Laboratory data

In the laboratory, KIO4 (I41/a, at 589 nm, tetragonal, H0_4, along c) shows a refractive index of 1.6.
In the laboratory, KFe(SO4)2(H2O) (at 589 nm, krausite, middle principal value) shows a refractive index of 1.6.
In the laboratory, Ag2S2O6(H2O)2 (at 589 nm, orthorhombic) shows a refractive index of 1.7.
In the laboratory, CaAl2Si2O8 (at 589 nm, anorthite, middle principal value, 298 K) shows a refractive index of 1.6.
In the laboratory, LiNbO3 (at 2000 nm, in the basal plane) shows a refractive index of 2.2.
In the laboratory, Na0.44Ca0.56Al1.56Si2.44O8 (at 589 nm, labradorite, greatest principal value) shows a refractive index of 1.6.
In the laboratory, BaAl2Si3O10(H2O)4 (at 589 nm, edingtonite, middle principal value) shows a refractive index of 1.5.
In the laboratory, NaB3O5(H2O)2 (C2/c, at 589 nm, ameghinite, greatest principal value) shows a refractive index of 1.5.
In the laboratory, Cu2(OH)3Cl (at 535 nm, atacamite, greatest principal value) shows a refractive index of 1.9.
In the laboratory, LiIO3 (at 589.6 nm, along c, 298 K) shows a refractive index of 1.7.
In the laboratory, ZnSe (at 656 nm) shows a refractive index of 2.6.
In the laboratory, Ca5H2(AsO4)4(H2O)5 (P21/c, at 589 nm, vladimirite, least principal value) shows a refractive index of 1.6.
According to lab measurements, Cr (film, at 650 nm) has a refractive index of 3.7.
In the laboratory, Na2HAsO4(H2O)12 (at 671 nm, monoclinic, greatest principal value) shows a refractive index of 1.4.
In the laboratory, KNbO3 (at 633 nm, middle principal value) shows a refractive index of 2.3.
According to lab measurements, NaF (at 15000 nm) has a refractive index of 1.1.
According to lab measurements, SrS2O6(H2O)4 (at 672 nm, rhombohedral, along c) has a refractive index of 1.5.
According to lab measurements, Rb2Mg(SO4)2(H2O)6 (at 656.3 nm, monoclinic Tutton's salt, least principal value) has a refractive index of 1.5.
According to lab measurements, Zn4(PO4)2(OH)2(H2O)3 (P21/c, at 589 nm, spencerite, greatest principal value) has a refractive index of 1.6.
In the laboratory, MgCa2Si2O7 (P-421m, at 589 nm, åkermanite, in the basal plane) shows a refractive index of 1.6.
According to lab measurements, Na2B4O7(H2O)5 (R32, at 589 nm, tincalconite, along c) has a refractive index of 1.5.
In the laboratory, Mn7Zn4(AsO4)2(SiO4)2(OH)8 (at 589 nm, kolicite) shows a refractive index of 1.8.
According to lab measurements, KAlSi3O8 (at 589 nm, orthoclase, greatest principal value) has a refractive index of 1.5.
According to lab measurements, Al3(OH)3(PO4)2(H2O)5 (at 589 nm, wavellite, least principal value) has a refractive index of 1.5.
According to lab measurements, Na2Ca2Si2O7 (at 589 nm) has a refractive index of 1.7.
In the laboratory, KAlSi3O8 (at 589 nm, orthoclase, monoclinic, greatest principal value) shows a refractive index of 1.5.
In the laboratory, LiTaO3 (at 600 nm, along c) shows a refractive index of 2.2.
According to lab measurements, NaCl (infrared) has a refractive index of 1.5.
According to lab measurements, Ta2O5 (film, at 500 nm) has a refractive index of 2.1.
According to lab measurements, Na4Ca(PO3)6 (at 589 nm, middle principal value) has a refractive index of 1.6.
According to lab measurements, Na2Ca(CO3)2 (at 589 nm, nyerereite, least principal value) has a refractive index of 1.5.
According to lab measurements, BaTiO3 (average) has a refractive index of 2.4.